| composition | magnetic order, measured |
|---|---|
| La2CuO4 (57Co-doped, oxygen-deficient La2CuO4-y, 78 K) | antiferromagnetic |
| EuAl2 (Fd-3m, C15) | antiferromagnetic |
| BiFeO3 (perovskite, G-type with cycloidal modulation) | antiferromagnetic |
| Fe6W6C (Fd-3m, polycrystal, Ni6Mo6C type, inferred from bulk magnetic data) | antiferromagnetic |
| LaVO3 (P21/c, monoclinic, C-type spin order) | antiferromagnetic |
| Ca3Ru2O7 (Ruddlesden-Popper bilayer, orthorhombic, A-type, ferromagnetic within bilayers) | antiferromagnetic |
| PtMnSb (Heusler) | ferromagnetic |
| SmFe3(BO3)4 (R32, easy-plane Fe order, Sm moments not ordered) | antiferromagnetic |
| Mn3Rh (Pm-3m, cubic, noncollinear) | antiferromagnetic |
| Co (α, hexagonal) | ferromagnetic |
| La0.7Ba0.3MnO3 (perovskite) | ferromagnetic |
| Ce0.90La0.10Ru2Si2 | antiferromagnetic |
| Fe9S10 (hexagonal pyrrhotite, below about 200 C, ferrimagnetic above) | antiferromagnetic |
| Pr1.87Ce0.13CuO4 (oxygen content 4-y) | antiferromagnetic |
| SmCu4Ag (F-43m, polycrystal, AuBe5 type) | antiferromagnetic |
| Fe7S8 (pyrrhotite, NiAs type with ordered Fe vacancies) | ferrimagnetic |